Measured properties

| composition | activation energy of diffusion [kJ/mol], lab-measured |
|---|---|
| Nb0.65U0.35 (polycrystal, for Nb, 1473 to 1773 K) | 324 |
| Ca2MgSi2O7 (åkermanite, in N2, for Co, along c, 1373 to 1573 K) | 230 |
| Fe (Fm-3m, γ (fcc), for Ni, 1203 to 1323 K) | 280 |
| Al2O3 (R-3c, α, for O, 1473 to 1773 K) | 587 |
| Fe (γ, for Cr) | 268 |
| Cu (polycrystal, for Ni, 1053 to 1310 K) | 236 |
| Pb0.798Tl0.202 (polycrystal, for Tl, 479 to 596 K) | 100 |
| Fe0.8562Ni0.1438 (polycrystal, for Ni, 1193 to 1513 K) | 270 |
| Ti (polycrystal, β, first term (Q1) of two-exponential fit, for Fe, 1193 to 1923 K) | 230 |
| Mg1.88Fe0.12SiO4 (olivine, chemical diffusion, for Ni, along c, 1422 to 1507 K) | 189 |
| Fe (Im-3m, α, for C) | 84 |
| Fe (α, low hydrogen concentration, for H) | 6.7 |
| Zr (P63/mmc, hcp, tritium diffusion, for T) | 38 |
| CoCrFeMnNi (fcc, for Ni) | 318 |
| Mg (hcp, for Mg) | 136 |
| Al (for H, 446 to 681 K) | 55 |